Experimental results

Researchers measured RbAl11O17 (P63/mmc, beta alumina, ion-exchanged beta alumina, for Rb) and found that its activation energy of ionic conduction is 0.39 eV.
Researchers measured AgCl (cation vacancy contribution, from sigma times T, for Ag, 433 to 653 K) and found that its activation energy of ionic conduction is 0.99 eV.